{"formula": "Ta (at 1500 nm, electron-beam melted, polished, rms roughness 0.19 um, 298 K)", "source": "experimental", "reflectance [%]": 85.2}
{"formula": "W (at 700 nm, polished)", "source": "experimental", "reflectance [%]": 54}
{"formula": "NaAlSiO4 (at 10000 nm, nepheline)", "source": "experimental", "reflectance [%]": 49}
{"formula": "Cu2S (at 546 nm, chalcocite, orthorhombic, along a)", "source": "experimental", "reflectance [%]": 33.4}
{"formula": "CuFeS2 (I-42d, at 1000 nm, chalcopyrite, mean, unpolarised light, natural ore grains)", "source": "experimental", "reflectance [%]": 44.5}
{"formula": "Hf (P63/mmc, at 650 nm, hcp, 298 K)", "source": "experimental", "reflectance [%]": 48.9}
{"formula": "V7S8 (P3221, at 650 nm, eliopoulosite, Ro, natural, about 6% Ni, Fe, Co, Mo for V, in the basal plane)", "source": "experimental", "reflectance [%]": 42.5}
{"formula": "Mo (at 10000 nm, polished, converted from hemispherical illumination, 5° viewing, 294 K)", "source": "experimental", "reflectance [%]": 95.5}
{"formula": "Ag2Hg3 (Im-3m, at 580 nm, moschellandsbergite (γ-phase silver amalgam), cubic)", "source": "experimental", "reflectance [%]": 77.3}
{"formula": "FeO(OH) (Pnma, at 700 nm, goethite, minimum)", "source": "experimental", "reflectance [%]": 12}
{"formula": "Ag (at 308 nm)", "source": "experimental", "reflectance [%]": 11.8}
{"formula": "Pb5Bi4S11 (bursaite, visible)", "source": "experimental", "reflectance [%]": 45}